compound, source, density [g/cm³]
"Cu2ZnSiSe4 (orthorhombic, experimental density)", measured, 5.2
"Ca3Fe2(Fe1.5V1.5)O12 (Ia-3d, ceramic, garnet)", measured, 4